Task: give the experimental result for NiPS3 (C2/m, zigzag-chain spin arrangement).
Answer: magnetic order antiferromagnetic

Task: give the experimental result for FeCl2 (crystalline).
Answer: magnetic order antiferromagnetic

Task: give the experimental result for GdZn.
Answer: magnetic order ferromagnetic

Q: What magnetic order has been measured for FeCl2 (metamagnet, low field below Neel temperature)?
A: antiferromagnetic.